Task: give the experimental result for Hg0.8Cd0.2Te (zinc blende, CdTe-like mode, LO and TO not resolved, p-type, 77 K).
Answer: zone-centre LO phonon 156 cm⁻¹

Q: What zone-centre LO phonon has been measured for InAs (F-43m, zincblende, bulk)?
A: 239.8 cm⁻¹.

Task: give the experimental result for GaN.
Answer: zone-centre LO phonon 730 cm⁻¹

Task: give the experimental result for RbBr.
Answer: zone-centre LO phonon 129 cm⁻¹

Q: What zone-centre LO phonon has been measured for CdSe (F-43m, film, sphalerite)?
A: 205 cm⁻¹.

Task: give the experimental result for PbTe (film).
Answer: zone-centre LO phonon 117 cm⁻¹

Task: give the experimental result for AlAs (approximate value, 298 K).
Answer: zone-centre LO phonon 404 cm⁻¹

Task: give the experimental result for RbI (Fm-3m, NaCl structure).
Answer: zone-centre LO phonon 106 cm⁻¹